Measured properties

- GaN (film, n-type, MOVPE epilayer, with Ti): Schottky barrier for electrons (lab-measured) 0.68 eV
- Si (lightly doped n-type, with Al): Schottky barrier for electrons (lab-measured) 0.69 eV
- Si (n-type, approximate, as-deposited Al, with Al): Schottky barrier for electrons (lab-measured) 0.65 eV
- AlN (film, apparent barrier, ideality factor 2.2, inhomogeneous interface, 2 nm GaN cap, Si-doped, with Pt, 473 K): Schottky barrier for electrons (lab-measured) 1.6 eV
- GaAs (n-type, after 800 C 10 s anneal, with TiN): Schottky barrier for electrons (lab-measured) 0.8 eV
- Si (n-type, with CoSi2): Schottky barrier for electrons (lab-measured) 0.61 eV
- Ga2O3 (β, ideality factor 1.34, with Ni): Schottky barrier for electrons (lab-measured) 0.93 eV
- GaAs (film, 1e+16 carriers per cm³, n-type, polycrystalline film, after 20 min anneal at 250 C, interface reacted, with Au): Schottky barrier for electrons (lab-measured) 0.71 eV
- InP ((110) face, n-type, chemically etched surface, with Al, 300 K): Schottky barrier for electrons (lab-measured) 0.47 eV
- ZnO (film, N-doped layer, Zn-polar, grown at 300 C, with Au): Schottky barrier for electrons (lab-measured) 0.69 eV
- SiC (P63mc, (0001) face, 4H, laterally homogeneous, image-force corrected, with Pt): Schottky barrier for electrons (lab-measured) 1.63 eV
- GaAs ((110) face, n-type, clean UHV-cleaved surface, unannealed, with Al, I-V): Schottky barrier for electrons (lab-measured) 0.83 eV